Experimental results

Task: give the experimental result for Mo0.02Si0.25V0.73 (Pm-3n, A15).
Answer: superconducting temperature 10 K

Task: give the experimental result for Nb0.75Zr0.25 (zero field).
Answer: superconducting temperature 11 K

Q: What superconducting temperature has been measured for Ba2Eu0.75Y0.25Cu3O7 (orthorhombic 1-2-3 perovskite, transition midpoint; oxygen content printed as 6+x, O7 nominal)?
A: 95 K.

Q: What superconducting temperature has been measured for CeCu2Si2 (sample 3)?
A: 0.65 K.